- LiNbO3 (chemical diffusion of Li2O, out-diffusion, as-grown near-congruent crystal, for Li, 1373 K): diffusion coefficient (experimental) 4e-08 cm²/s
- Fe0.57Al0.43 (for H, 298 K): diffusion coefficient (experimental) 4.46e-06 cm²/s
- Fe (α, for Fe, 993 K): diffusion coefficient (experimental) 1.48e-13 cm²/s
- Si (for P, 1473 K): diffusion coefficient (experimental) 3.5e-12 cm²/s
- Fe (α, for Co, 1073 K): diffusion coefficient (experimental) 1.5e-12 cm²/s
- Si (for As, 1473 K): diffusion coefficient (experimental) 2.7e-13 cm²/s
- CdTe (approximate value, for P, 1173 K): diffusion coefficient (experimental) 1.2e-10 cm²/s
- GaAs (for Te, 1373 K): diffusion coefficient (experimental) 2e-12 cm²/s
- Zn19Ni43Cu38 (fcc, ternary interdiffusion, main coefficient, Cu as solvent, solvent-fixed frame, for Ni, 1048 K): diffusion coefficient (experimental) 1.2e-11 cm²/s
- Cu0.345Zn0.655 (I-43m, γ, D8_2 cubic, 65.3-65.7 at% Zn, from interdiffusion and marker movement, for Zn, 648 K): diffusion coefficient (experimental) 1.4e-08 cm²/s
- Fe (zone-refined, for H, 298 K): diffusion coefficient (experimental) 6.1e-05 cm²/s
- Si (for Co, 1373 K): diffusion coefficient (experimental) 1e-05 cm²/s
- Ti0.9908Ni0.0092 (Im-3m, β, for Ti, 1333.15 K): diffusion coefficient (experimental) 2.09e-09 cm²/s
- AgBr (0.6-1 mol% Pb, for Pb, 472 K): diffusion coefficient (experimental) 1e-09 cm²/s
- Fe (Fm-3m, γ, dilute solid solution, for Co, 1373 K): diffusion coefficient (experimental) 3.4e-12 cm²/s
- PbI2 (for Pb, 438 K): diffusion coefficient (experimental) 7.35e-15 cm²/s
- SiC (for Al, 1973 K): diffusion coefficient (experimental) 8e-15 cm²/s
- Au (approximate value, for Pt, 1173 K): diffusion coefficient (experimental) 6.7e-11 cm²/s
- Cu (fcc, for Cu, 773 K): diffusion coefficient (experimental) 1e-14 cm²/s
- AgBr (average over 0.6-1 mol% Pb2+, for Pb, 623 K): diffusion coefficient (experimental) 1e-07 cm²/s
- Ti (α, for C, 1055 K): diffusion coefficient (experimental) 5e-09 cm²/s
- Pb (at 0.90 of melting temperature, for Pb): diffusion coefficient (experimental) 3.7e-11 cm²/s
- U (polycrystal, β, for Fe, 1033 K): diffusion coefficient (experimental) 2.6e-08 cm²/s
- CoTe (polycrystal, γ, for Te, 683 K): diffusion coefficient (experimental) 1.6e-09 cm²/s
- Si (for Al, 1429 K): diffusion coefficient (experimental) 7e-13 cm²/s
- LiNbO3 (out-diffusion, from index profile, for Li2O, along c, 1373 K): diffusion coefficient (experimental) 1.5e-09 cm²/s
- CoO (chemical diffusion coefficient, Li-doped x=0.00513, in air, for Co, 1373 K): diffusion coefficient (experimental) 8e-07 cm²/s
- Ni (measured in Ni-20% Cr alloy wire, for Cr, 1573 K): diffusion coefficient (experimental) 6.7e-10 cm²/s
- Cr2O3 (lattice diffusion, 54Cr-coated surface, pO2 = 10^4 Pa, possibly raised by polycrystalline surface film, for O, 1173 K): diffusion coefficient (experimental) 5.7e-17 cm²/s
- Ni0.525Ga0.475 (Pm-3m, B2, for Ni, 1400 K): diffusion coefficient (experimental) 4.4e-08 cm²/s
- Si (for P, 1273 K): diffusion coefficient (experimental) 3e-14 cm²/s
- Cu0.971In0.029 (intrinsic diffusion coefficient, for Cu, 1043 K): diffusion coefficient (experimental) 1.65e-10 cm²/s